When Ag2S (α, bulk, approximate value) is measured, the band gap is 0.9 eV.
When Si (approximate, substrate) is measured, the band gap is 1.1 eV.
Researchers measured Si (cubic, indirect) and found that its band gap is 1.13 eV.
Researchers measured SiP2 and found that its band gap is 2.0 eV.
When TiO2 (Pbca, brookite) is measured, the band gap is 3.3 eV.
Researchers measured ZnO (bulk value) and found that its band gap is 3.32 eV.
Researchers measured ZnS (P63mc, wurtzite, direct, 298 K) and found that its band gap is 3.9 eV.
When Na4CdGe2S7 (monoclinic) is measured, the band gap is 3.35 eV.
When HgEuSnS4 (orthorhombic) is measured, the band gap is 2.14 eV.
Researchers measured Li2In2SiS6 (monoclinic) and found that its band gap is 3.61 eV.
Researchers measured Mn4Si7 (from intrinsic conduction above 500 C, compositions MnSi1.73 to MnSi1.75) and found that its band gap is 0.6 eV.
Researchers measured BiOCl (P4/nmm, matlockite, indirect, approximate) and found that its band gap is 3.3 eV.